Measured properties

PbSe (Fm-3m, NaCl type, 77 K) was studied experimentally, and its zone-centre TO phonon equals 44 cm⁻¹.